Sm(OH)2Cl (1s monoclinic) | measured | unit cell c = 6.753 Å
CsMnBr3 (P63/mmc, CsNiCl3 type) | measured | unit cell c = 6.52 Å
GeSe0.9Te0.1 (cubic, 865 K) | measured | unit cell a = 5.752 Å
Co9S8 (powder) | measured | unit cell a = 9.93 Å
Au (298 K) | measured | unit cell a = 4.079 Å
Cr0.82Si0.18 (Pm-3n, A15, beta-Cr3Si phase with 18 at.% Si) | measured | unit cell a = 4.576 Å
Na8(AlSiO4)6(B(OH)4)2 (orthorhombic sodalite superstructure, low-temperature form, low-temperature form, at or below 270 K) | measured | unit cell a = 25.51 Å, b = 12.75 Å, c = 9.02 Å
Pb6Bi2S9 (heyrovskyite) | measured | unit cell c = 4.13 Å